formula, source, defect level below the conduction band [eV]
"Si (double donor, +/0, substitutional, for Te)", experimental, 0.1987
"Si (single donor, interstitial, for Ti)", experimental, 0.28
Si (for Ag-H complex), experimental, 0.45
"GaAs0.625P0.375 (donor, for Te)", experimental, 0.03